Laboratory data

Measurements on Si (irradiated n-type float-zone Si, for interstitial C) yield a defect level below the conduction band of 0.12 eV.